Values from experiment

Measurements on BeO (ceramic, at 1 MHz, density 2.85 g/cm3) yield a static permittivity of 6.6. Measurements on Al2O3 (amorphous, film, ALD film from Al(CH3)3 and H2O) yield a static permittivity of 7. Measurements on Ga0.1Al0.9PO4 (clamped (constant strain), at 30 MHz, along a) yield a static permittivity of 5.3. By experiment, one obtains for BeO (ceramic, 99.5% beryllia substrate) a static permittivity of 6.6.